Reported measurements

According to lab measurements, Fe (Fm-3m, γ, fcc, 1665 K) has a unit cell of a = 3.68 Å.

According to lab measurements, Mg0.5AlMn1.5O4 (spinel) has a unit cell of a = 8.26 Å.

According to lab measurements, Pb18.5As25S56 (liveingite) has a unit cell of a = 8.37 Å, b = 70.49 Å, c = 7.91 Å.

According to lab measurements, Rh3Sn2 (P63/mmc, partially filled NiAs type (B8), saturated with Sn, about 40.5 at.% Sn) has a unit cell of a = 4.338 Å, c = 5.544 Å.

In the laboratory, YOF (α, tetragonal) shows a unit cell of a = 3.918 Å, c = 5.442 Å.

In the laboratory, Cd (HCP) shows a unit cell of a = 2.979 Å, c = 5.618 Å.

In the laboratory, Cu1.8S (face-centred cubic) shows a unit cell of a = 5.564 Å.

According to lab measurements, Lu1.60Ni20.7B6.3 (Fm-3m, 298 K) has a unit cell of a = 10.626 Å.

In the laboratory, OsC (P-6m2, WC type) shows a unit cell of a = 2.908 Å, c = 2.822 Å.

In the laboratory, Pr9.333(SiO4)6O2 (P63/m) shows a unit cell of a = 9.607 Å, c = 7.073 Å.

According to lab measurements, Li6Cu2.6GeCo4Sn12S32 (cubic, electrochemically lithiated) has a unit cell of a = 10.178 Å.

In the laboratory, Yb9.33(SiO4)6O2 (P63/m, powder, apatite) shows a unit cell of a = 9.275 Å, c = 6.636 Å.

According to lab measurements, RbB5H8O12 (298 K) has a unit cell of a = 11.302 Å, b = 10.962 Å, c = 9.335 Å.

According to lab measurements, U (α, 298 K) has a unit cell of a = 2.854 Å, b = 5.869 Å, c = 4.956 Å.

In the laboratory, Mg2SiO4 (olivine) shows a unit cell of a = 4.756 Å, b = 10.207 Å, c = 5.98 Å.

According to lab measurements, Cd4GeSe6 (monoclinic) has a unit cell of b = 7.402 Å.